Reported measurements

In the laboratory, MgO (periclase, 298 K) shows a standard entropy of 6.44 cal/(mol K). In the laboratory, Tb (P63/mmc, hcp) shows a standard entropy of 17.46 cal/(mol K). According to lab measurements, Ca3MgSi2O8 (merwinite, 298 K) has a standard entropy of 60.5 cal/(mol K). In the laboratory, La2O3 shows a standard entropy of 29.1 cal/(mol K). In the laboratory, Rb2SiO3 (298 K) shows a standard entropy of 38.5 cal/(mol K). In the laboratory, Nd (298 K) shows a standard entropy of 17 cal/(mol K). In the laboratory, MnO2 (nonstoichiometric compound, 298 K) shows a standard entropy of 12.7 cal/(mol K). In the laboratory, Cu2S (γ, derived from equilibrium data with literature thermochemical values, 298 K) shows a standard entropy of 29.6 cal/(mol K). According to lab measurements, B (beta, 298 K) has a standard entropy of 1.403 cal/(mol K). According to lab measurements, B4C (298 K) has a standard entropy of 6.47 cal/(mol K). In the laboratory, Er (298.15 K) shows a standard entropy of 17.52 cal/(mol K). According to lab measurements, Cs2O (298 K) has a standard entropy of 35.1 cal/(mol K). In the laboratory, CeO2 (298 K) shows a standard entropy of 14.88 cal/(mol K). According to lab measurements, CaCl2 (298 K) has a standard entropy of 25 cal/(mol K). According to lab measurements, CaSO4(H2O)2 (298 K) has a standard entropy of 46.36 cal/(mol K). According to lab measurements, PbCO3 (298 K) has a standard entropy of 31.1 cal/(mol K).